Reported measurements

| formula | longitudinal speed of sound [km/s], measured |
|---|---|
| Co2TiO4 (Fd-3m, polycrystal, spinel) | 7 |
| MgSiO3 (perovskite, VRH aggregate from single-crystal moduli, 298 K) | 11 |
| Mo (sample density 10.09 g/cm3) | 6.3 |
| Ti | 6.2 |
| Fe0.92O (Fm-3m, rock salt, Hill average from single-crystal constants, 298 K) | 6.5 |
| Co (298 K) | 5.7 |
| AlSb | 4.9 |
| Si (cubic, 0 K) | 9 |
| LiNbO3 (constant electric displacement (piezoelectrically stiffened), along 36° rotated Y) | 7.4 |
| TlSr2Ca0.5Pr0.5Cu2O7 (ceramic, 1212, corrected for porosity, at 10 MHz, minor 1201 phase present, 80 K) | 3.5 |
| Te (along [11-20]) | 2.2 |
| Cr (cubic, 0 K) | 7.1 |
| SrF2 (Fm-3m, polycrystal, fluorite) | 5.2 |
| Fe2SiO4 (Fd-3m, polycrystal, spinel) | 8.1 |
| Na0.91Ca0.09Al1.09Si2.91O8 (plagioclase, along [110]) | 6.4 |
| AlAs (F-43m, zincblende, along [111]) | 6.4 |
| Si | 9 |
| Fe2SiO4 (Pnma, polycrystal, olivine structure, bulk density 4.39 g/cm3) | 6.8 |
| Sn | 3.4 |
| CrCoNi (polycrystal, fcc) | 6.2 |
| EuS (Fm-3m, cubic, along [100], 77 K) | 4.7 |
| ZnSe | 4.4 |
| Ge (along [110], 77 K) | 5.4 |
| Er0.9Pr0.1Ba2Cu3O6.9 (ceramic, 123, corrected for porosity, at 10 MHz, 80 K) | 4.6 |
| Th | 3 |
| NaClO3 (along [110], 293 K) | 4.2 |
| SiO2 (amorphous, 298 K) | 6 |
| NaBrO3 (along [100], 298 K) | 4.1 |
| CaCO3 (R-3c, calcite, along [-12-10]) | 7.3 |
| PbF2 (Fm-3m, fluorite, Hill average of single-crystal constants, 300 K) | 3.4 |
| TiB2 (ceramic, typical polycrystalline ceramic, density 4.48 g/cm3) | 11 |
| MnF2 (along [100], 4.2 K) | 5.2 |